Reported measurements

Dy (below 87 K, antiferromagnetic above) | measured | magnetic order ferromagnetic
Sr2Mn2CuAs2O2 | measured | magnetic order ferrimagnetic
Li3Ni2SbO6 | measured | magnetic order antiferromagnetic
NpSb (NaCl type, type I) | measured | magnetic order antiferromagnetic
Pr (P63/mmc, dhcp, complex structure) | measured | magnetic order antiferromagnetic
Gd0.8Y0.2 (P63/mmc, hcp) | measured | magnetic order ferromagnetic
Ca0.9La0.1Co2As2 (ThCr2Si2 type, itinerant Co 3d moments) | measured | magnetic order ferromagnetic
Fe3Si4O10(OH)2 (minnesotaite, planar, ferromagnetic sheets coupled antiferromagnetically) | measured | magnetic order antiferromagnetic
Gd2O3 (cubic (C)) | measured | magnetic order antiferromagnetic
FePt (P4/mmm, film, L1_0) | measured | magnetic order ferromagnetic
FeCl2 (ferromagnetic planes stacked antiferromagnetically along c) | measured | magnetic order antiferromagnetic
Sr2Zn2Fe12O22 (Y-type hexaferrite, screw-like or longitudinal conical, zero field) | measured | magnetic order ferrimagnetic
Rb2Fe2O(AsO4)2 (ferrimagnetic chains coupled antiferromagnetically) | measured | magnetic order antiferromagnetic
Na3Ni2SbO6 | measured | magnetic order antiferromagnetic
LaFeO3 (distorted perovskite) | measured | magnetic order antiferromagnetic
Mn3Cu0.3Ge0.7N (Pm-3m, powder, cubic antiperovskite) | measured | magnetic order antiferromagnetic